Reported measurements

Researchers measured PbI2 (P-3m1, CdI2 type, Hill average from single-crystal constants, 298 K) and found that its longitudinal speed of sound is 1.975 km/s. When Zn (polycrystal, textured drawn bar, 45 deg from bar axis) is measured, the longitudinal speed of sound is 3.86 km/s. Researchers measured TlGaS2 (along [100], 293 K) and found that its longitudinal speed of sound is 3 km/s. Researchers measured CaCO3 (R-3c, calcite) and found that its longitudinal speed of sound is 6.53 km/s. Researchers measured CoSb3 (Im-3, skutterudite, 99% dense, 298 K) and found that its longitudinal speed of sound is 4.76 km/s. Researchers measured Re (along c, 293 K) and found that its longitudinal speed of sound is 5.92 km/s. When SiO2 (quartz, along [100]) is measured, the longitudinal speed of sound is 5.72 km/s. Researchers measured CdS (hexagonal 6mm, piezoelectrically stiffened, along c) and found that its longitudinal speed of sound is 4.46 km/s. Researchers measured NaI (Fm-3m, polycrystal, NaCl structure, derived from elastic constants and density, VRH average) and found that its longitudinal speed of sound is 2.731 km/s. Researchers measured Nb0.68Ti0.32 (annealed 16 h at 1300 C, 4.2 K) and found that its longitudinal speed of sound is 5.04 km/s. Researchers measured Co and found that its longitudinal speed of sound is 5.732 km/s. Researchers measured CsI (along [110], 293 K) and found that its longitudinal speed of sound is 2.21 km/s. Researchers measured Y3Fe5O12 (Ia-3d, garnet, cubic, Hill average of single-crystal constants, 293 K) and found that its longitudinal speed of sound is 7.193 km/s. Researchers measured BeO (ceramic, 5.6% voids) and found that its longitudinal speed of sound is 11.54 km/s. Researchers measured Be (hexagonal, along c, 293 K) and found that its longitudinal speed of sound is 13.41 km/s. Researchers measured Fe and found that its longitudinal speed of sound is 5.91 km/s. Researchers measured CdGeO3 (polycrystal, complex structure, not garnet, bulk density 5.71 g/cm3) and found that its longitudinal speed of sound is 4.78 km/s. Researchers measured Fe2SiO4 (isotropic average, from elastic constants, 700 K) and found that its longitudinal speed of sound is 6.65 km/s. When Si (approximate) is measured, the longitudinal speed of sound is 8.43 km/s. Researchers measured H2O (ice Ih, in the basal plane, 257 K) and found that its longitudinal speed of sound is 3.892 km/s. When LiCl (Fm-3m, rock salt, Hill average of measured single-crystal constants, 295 K) is measured, the longitudinal speed of sound is 5.256 km/s. When MgO (zero-pressure intercept of fit to high-pressure data, 298 K) is measured, the longitudinal speed of sound is 9.7 km/s. Researchers measured NaAlSi2O6 (jadeite) and found that its longitudinal speed of sound is 8.19 km/s. Researchers measured SiC (ceramic, sintered, 293 K) and found that its longitudinal speed of sound is 11.82 km/s.